Task: give the experimental result for La2CuO4 (298 K).
Answer: elastic constant C23 73 GPa

Task: give the experimental result for Al2SiO5 (sillimanite).
Answer: elastic constant C23 159 GPa

Q: What elastic constant C23 has been measured for Mg0.84Fe0.16SiO3 (orthorhombic (bronzite))?
A: 50 GPa.

Q: What elastic constant C23 has been measured for NaNO2 (294 K)?
A: 17 GPa.

Task: give the experimental result for U (orthorhombic, 293 K).
Answer: elastic constant C23 108 GPa

Q: What elastic constant C23 has been measured for Zn4Si2O7(OH)2(H2O) (hemimorphite, 298 K)?
A: 50 GPa.